Experiments find that Pt has an elastic constant C12 of 251 GPa.
Experiment gives Cr (adiabatic, 500 K) an elastic constant C12 of 76.2 GPa.